Cu (polycrystal, 99.92% Cu, 0.04% O, 293 to 573 K) | measured | linear thermal expansion coefficient 18 10⁻⁶/K
W (298 to 373 K) | measured | linear thermal expansion coefficient 4.5 10⁻⁶/K
Cu (mean from room temperature to an upper limit between 100 and 390 C) | measured | linear thermal expansion coefficient 18 10⁻⁶/K
Al4.5Si1.5O9.75 (mullite, along c, 1273 to 1873 K) | measured | linear thermal expansion coefficient 6.3 10⁻⁶/K